Reported measurements

- KBF4 (F-43m, cubic KClO4 type, high-temperature form, at 300 C): unit cell (measured) a = 7.26 Å
- TmCr3S6 (orthorhombic): unit cell (measured) a = 12.72 Å, b = 10.84 Å, c = 10.48 Å
- BiVO4 (powder, monoclinic scheelite): unit cell (measured) a = 5.186 Å, b = 11.698 Å, c = 5.101 Å
- U (tetragonal): unit cell (measured) a = 10.8 Å
- K3Bi (P63/mmc, LT, Na3As type, phase stable below 673 K): unit cell (measured) a = 6.178 Å, c = 10.933 Å
- EuMo6S8 (R-3, Chevrel, hexagonal cell): unit cell (measured) a = 9.181 Å, c = 11.56 Å
- Li5GeP3 (cubic, disordered fluorite-related): unit cell (measured) a = 5.89 Å
- GdNi4In (F-43m, MgCu4Sn type): unit cell (measured) a = 7.059 Å
- Pb11Sb13S32 (disulfodadsonite): unit cell (measured) a = 4.123 Å
- Cu2CoSiS4 (tetragonal): unit cell (measured) c = 10.316 Å
- CuGd (Pm-3m, CsCl type, 298 K): unit cell (measured) a = 3.501 Å
- KAlSi2O6 (I41/a, leucite (low-temperature form)): unit cell (measured) a = 13.09 Å, c = 13.75 Å